Experimental results

| composition | Knoop hardness [kgf/mm²], lab-measured |
|---|---|
| Mo (soft-annealed, before irradiation) | 158 |
| ZrSi (100 g load) | 1030 |
| SiC | 2450 |
| Al2SiO4F2 (topaz, approximate value) | 1500 |
| Fe3Al2Si3O12 (Ia-3d, garnet, 100 g load) | 1360 |
| BN (cubic (Borazon)) | 4700 |
| TlBr (cubic, 298 K) | 12 |
| TiB2 (ceramic, HK0.1, density above 95%, 873 K) | 1050 |